compound, source, static permittivity
"MnWO4 (at 5-500 kHz, along c, 298 K)", experimental, 16.5
"Ba0.5Ca0.5Fe0.5Nb0.5O3 (ceramic, at 6.9 GHz)", experimental, 51.7